Experimental results

composition & method & hyperfine field [kOe] \\
\hline
YbVO3 (for Yb, 30 K) & experiment & 465 \\
Sm3Fe5O12 (Ia-3d, garnet, dilute 151Eu on Sm sites from 151Sm source, one of three fields, for Eu, 4.2 K) & experiment & 484 \\
Fe (V impurity in Fe matrix, for V, 273 K) & experiment & 85 \\
Cr1.996Fe0.004O3 (R-3c, corundum, for Fe, 77 K) & experiment & 440 \\
Fe2Hf (site with 0 deg between hyperfine field and [111], for Fe, 300 K) & experiment & 176 \\
GdFe2 (for Gd) & experiment & 450 \\
Fe3B (I-4, body-centered tetragonal, Fe3P type, Fe I (8g) site, at 4.2 or 77 K, for Fe) & experiment & 305 \\
Fe3O4 (magnetite, stoichiometric, sextet of 34.4% area, for Fe, 298 K) & experiment & 491 \\